Measured properties

As measured, Zr (calorimetric) is found to have a Debye temperature of 292 K.

Bi (calorimetric) was studied experimentally, and its Debye temperature equals 104 K.

As measured, La0.8Ca0.2MnO3 (approximate, one value quoted for both compositions, calorimetric) is found to have a Debye temperature of 400 K.

As measured, NaCl (from sound speed, elastic) is found to have a Debye temperature of 320 K.

(ZrO2)0.88(Y2O3)0.12 (Fm-3m, fluorite, Hill average from single-crystal constants, elastic, 298 K) was studied experimentally, and its Debye temperature equals 581.9 K.

As measured, Nb0.04Ti0.96 (0 K) is found to have a Debye temperature of 340 K.

PbCl2 (orthorhombic, isotropic Hill average from single-crystal elastic constants, elastic, 298 K) was studied experimentally, and its Debye temperature equals 148.7 K.

Ga (orthorhombic, measured at about half the Debye temperature) was studied experimentally, and its Debye temperature equals 240 K.

As measured, Al (Fm-3m, fcc) is found to have a Debye temperature of 398 K.

As measured, RbOs2O6 (Fd-3m, β-pyrochlore) is found to have a Debye temperature of 186 K.

Al (from liquid-helium-range heat capacity, calorimetric) was studied experimentally, and its Debye temperature equals 428 K.

MnO (Fm-3m, rock salt, from elastic constants, Hill average, elastic, 296 K) was studied experimentally, and its Debye temperature equals 534.5 K.